formula, source, formation enthalpy [kJ/mol]
NbBe8 (298.15 K), experimental, -84
Ca3(PO4)2 (298 K), experimental, -4140
NiSO4 (298 K), experimental, -873
YbH2, experimental, -182
Ca3N2 (hexagonal), experimental, -432
Li2SO4 (monoclinic), experimental, -1440
TiB2 (298 K), experimental, -293
SnO2 (298 K), experimental, -587